Laboratory data

Measurements on CsThF5 (congruent) yield a melting point of 839 °C.

Measurements on MnO (manganosite) yield a melting point of 1785 °C.

Measurements on Ca3Ti2O7 (incongruent, peritectic to liquid and CaTiO3) yield a melting point of 1750 °C.

Measurements on NSF3 yield a melting point of -72 °C.